Measured properties

SrF2 (at 200 nm) by measurement -> refractive index 1.5
LiTaO3 (at 550 nm, along c, 300 K) by measurement -> refractive index 2.2
K6Ce4(SO4)9(H2O)8 (at 589 nm, middle principal value) by measurement -> refractive index 1.6
FeOOH (at 589 nm, goethite, middle principal value) by measurement -> refractive index 2.4
Si (Fd-3m, at 1529.5 nm, diamond, 299 K) by measurement -> refractive index 3.5
NaAlSi3O8 (P-1, at 589 nm, albite, middle principal value) by measurement -> refractive index 1.5
SiO2 (amorphous, film, antireflection coating) by measurement -> refractive index 1.4
MnS (Fm-3m, at 9000 nm, α) by measurement -> refractive index 2.6
Mn (at 460 nm, vacuum-distilled Mn) by measurement -> refractive index 1.9
Si (3-5 um infrared band) by measurement -> refractive index 3.4
KI (at 404.7 nm, 296 K) by measurement -> refractive index 1.7
(PbMg0.3333Nb0.6667O3)0.74(PbTiO3)0.26 (at 633 nm, poled along <111>, along c, 298 K) by measurement -> refractive index 2.6
CaTiSiO5 (at 589 nm, titanite) by measurement -> refractive index 1.9
HIO3 (α, middle principal value) by measurement -> refractive index 1.9
HgO (Pnma, at 589 nm, montroydite, middle principal value) by measurement -> refractive index 2.5
Ba(OH)2(H2O)8 (C2/c, at 589 nm, monoclinic, least principal value) by measurement -> refractive index 1.5
BaF2 (at 10000 nm, cubic, 298 K) by measurement -> refractive index 1.4
Al2SiO4F2 (Pnma, at 589 nm, topaz, greatest principal value) by measurement -> refractive index 1.6
Tl3AsSe3 (at 5300 nm, along c, 298 K) by measurement -> refractive index 3.1
SnO2 (P42/mnm, cassiterite, red light, along c) by measurement -> refractive index 2.1
Ge (at 2554 nm, 94 K) by measurement -> refractive index 4
YLiF4 (I41/a, at 1060 nm, tetragonal, along c) by measurement -> refractive index 1.5
Si (film, infrared) by measurement -> refractive index 3.5
ZrSiO4 (zircon) by measurement -> refractive index 2
Na2H2P2O7 (at 589 nm, monoclinic) by measurement -> refractive index 1.5
CuAl6(PO4)4(OH)8(H2O)4 (at 589 nm, turquoise, single tabulated index) by measurement -> refractive index 1.6
TiO2 (P42/mnm, at 700 nm, rutile, fully oxidized, along c) by measurement -> refractive index 2.8
MgO (at 589.3 nm, periclase) by measurement -> refractive index 1.7
CuPbSO4(OH)2 (at 589 nm, least principal value) by measurement -> refractive index 1.8
CoSO4(H2O)7 (P21/c, at 589 nm, bieberite, least principal value) by measurement -> refractive index 1.5
CaMgSi2O6 (at 589 nm, diopside, mean of highest and lowest indices) by measurement -> refractive index 1.7
Be2SiO4 (R-3, at 643 nm, phenakite, relative to air, along c) by measurement -> refractive index 1.7